Experimental results

Researchers measured Pb0.5Ca0.5(Mg0.3333Nb0.6667)O3 (ceramic, at 3.0 GHz) and found that its static permittivity is 86.
Researchers measured BeO (ceramic, microwave, approximate, 98% purity) and found that its static permittivity is 6.3.
Researchers measured SrTiO3 (Pm-3m, ceramic, cubic perovskite, 298 K) and found that its static permittivity is 230.
Researchers measured Mg5Nb4O15 (Cmcm, ceramic, pseudo-brookite, microwave frequency) and found that its static permittivity is 11.
Researchers measured Mg3Si4O10(OH)2 (talc, 298 K) and found that its static permittivity is 5.8.
When CdCr2Se4 (79 K) is measured, the static permittivity is 10.27.
When Ba4Nd8.4Bi0.933Ti18O54 (ceramic, at microwave frequencies) is measured, the static permittivity is 84.1.
When RbI is measured, the static permittivity is 4.9.
When I2 (orthorhombic, along c, 300 K) is measured, the static permittivity is 40.
Researchers measured KNbO3 (at 100 kHz, along b, 298 K) and found that its static permittivity is 1200.
When C (Fd-3m, diamond) is measured, the static permittivity is 5.58.
Researchers measured Pb(Ti0.48Zr0.52)O3 (ceramic, along poling axis, unclamped (constant stress), along c) and found that its static permittivity is 730.